Reported measurements

## Zn (polycrystal, not well substantiated)
Lab-measured results
work function: 4.33 eV

## As ((332) face)
Lab-measured results
work function: 4.55 eV